Laboratory data

S (at 100-1000 Hz, along a, 298 K) | experimental | static permittivity 3.8
SiO2 (amorphous, silica glass, fibre, at 1 MHz, 298 K) | experimental | static permittivity 3.8
LiNbO3 (along a) | experimental | static permittivity 85
EuSe (at microwave frequency) | experimental | static permittivity 12
P (yellow phosphorus, 293 K) | experimental | static permittivity 4.1
C (Fd-3m, film, diamond, CVD polycrystalline, at 10 GHz) | experimental | static permittivity 5.6
KB5O8(H2O)4 (orthorhombic, clamped, along axis 3) | experimental | static permittivity 4.5
(NH4)2SO4 (small AC field, along b, 298 K) | experimental | static permittivity 9.3
Ba0.90Sr0.10TiO3 (ceramic) | experimental | static permittivity 1090
Ba0.4Sr0.6TiO3 (film, 100 nm film, ECR-MOCVD, TiN and RuO2 electrodes) | experimental | static permittivity 600
FeO (298 K) | experimental | static permittivity 24
BaTiO3 (ceramic, at 10 kHz, 299 K) | experimental | static permittivity 1140
Ta2O5 (approximate, capacitor dielectric) | experimental | static permittivity 28
PbFe0.5Nb0.5O3 (ceramic, poled ceramic, constant stress, along poling axis, along c) | experimental | static permittivity 2740
Al2O3 (ceramic, alumina) | experimental | static permittivity 9.9
BaTiO3 (ceramic, 0.05 wt% Yb additive, at 1 kHz, 300 K) | experimental | static permittivity 1060
MgF2 (tetragonal, at 10 kHz, in the basal plane, 298 K) | experimental | static permittivity 5.5
Ba2NaNb5O15 (unclamped, at 10 kHz, along a, 296 K) | experimental | static permittivity 235
MgSO4(H2O)7 (along optical axis of least refractive index) | experimental | static permittivity 5.3
Ba3LaNb3O12 (ceramic, at microwave frequency) | experimental | static permittivity 44
Li2SO4(H2O) (tensor component eps22, along b, 298 K) | experimental | static permittivity 10
Cu2O (at 100 kHz, 298 K) | experimental | static permittivity 7.6
La0.5Na0.5TiO3 (ceramic, microwave frequency) | experimental | static permittivity 122
Mg5Nb4O15 (Cmcm, ceramic, pseudobrookite, at microwave frequencies) | experimental | static permittivity 11